In the laboratory, ZnSe (zincblende, 300 K) shows a unit cell of a = 5.67 Å.
In the laboratory, HgTl2SiSe4 (tetragonal) shows a unit cell of a = 8 Å, c = 6.69 Å.
According to lab measurements, FeO(OH) (lepidocrocite) has a unit cell of a = 3.86 Å, b = 12.5 Å, c = 3.06 Å.
According to lab measurements, CaNiBN (tetragonal) has a unit cell of c = 7.64 Å.
In the laboratory, MgAlF5(H2O)2 (leonardsenite) shows a unit cell of a = 7.06 Å, b = 10.13 Å, c = 6.77 Å.
According to lab measurements, FeS (P4/nmm, tetragonal P4/nmm) has a unit cell of c = 5.04 Å.
According to lab measurements, K2(UO2)2V2O8(H2O)3 (carnotite) has a unit cell of a = 10.47 Å, b = 8.41 Å, c = 6.91 Å.
According to lab measurements, HoFe2H1.5 (powder, cubic, hydrogen content approximate) has a unit cell of a = 7.57 Å.